Rb2CsC60 (fcc fulleride) | lab-measured | superconducting temperature 32 K
YBa2Cu3O7 (film, approximate, c-axis-oriented MOCVD film, oxygen slightly deficient (7-delta)) | lab-measured | superconducting temperature 90 K
B4Ru4Sc (B4LuRu4 type) | lab-measured | superconducting temperature 7.2 K
MgB2 (P6/mmm, film, film on Al2O3-buffered (100) Si, hybrid physical-chemical vapour deposition) | lab-measured | superconducting temperature 39 K
HgBa2Ca2Cu3O8 (zero resistance, unspecified oxygen excess) | lab-measured | superconducting temperature 135 K
ThS | lab-measured | superconducting temperature 0.53 K
Sm2Ce0.67Ba1.33Cu3O9 (I4/mmm, nominal composition, oxygen-annealed) | lab-measured | superconducting temperature 30 K
Ho(Rh0.3Ir0.7)4B4 (powder) | lab-measured | superconducting temperature 1.3 K
Dy0.6Lu0.4Ni2B2C (polycrystal, approximate) | lab-measured | superconducting temperature 6 K
TlBa2Ca2Cu3O9 (tetragonal) | lab-measured | superconducting temperature 105 K
Os (P63/mmc, A3) | lab-measured | superconducting temperature 0.66 K
YBa2Cu3O7 (nominal O7-δ) | lab-measured | superconducting temperature 92 K